By experiment, one obtains for SrF2 (Fm-3m, fluorite, 80 K) a static permittivity of 6.2.
By experiment, one obtains for Bi0.34Pb0.66Sc0.34Ti0.66O3 (ceramic, perovskite, Mn-modified, K11 at constant stress, poled shear-mode sample, 298 K) a static permittivity of 1110.
Measurements on BaSO4 (barite, along b) yield a static permittivity of 13.
Measurements on BaTiO3 (ceramic, at 1 kHz, pressed and sintered, multimodal powder) yield a static permittivity of 1870.
Measurements on SiO2 (amorphous, vitreous silica, at 1 kHz, high hydroxyl, low alkali, 298 K) yield a static permittivity of 4.
Measurements on LaAlO3 (77 K) yield a static permittivity of 23.
Measurements on CaMg(CO3)2 (dolomite, at radio frequency, in the basal plane) yield a static permittivity of 7.5.
Measurements on ZnO yield a static permittivity of 7.8.